Experimental results

Experiments find that FeF3 (amorphous, film, relative to metallic iron at 300 K, for Fe, 300 K) has an isomer shift of 0.46 mm/s.

Experiments find that FeS2 (Pa-3, pyrite, relative to metallic Fe, for Fe, 298 K) has an isomer shift of 0.31 mm/s.

Experiments find that Cu2GeTe3 (against ZnTe source, for Te) has an isomer shift of 0.11 mm/s.

Experiments find that EuSO4 (Pnma, BaSO4 type, against Eu2O3, 153Eu 103 keV, for Eu, 4.2 K) has an isomer shift of 17.53 mm/s.